The band gap is 0 eV for PuBe13, 0 eV for Be22W, 5.5 eV for BeS and 0 eV for Be22Tc.